Measured properties

[experimental] MgAl2O4: unit cell = a = 8.083 Å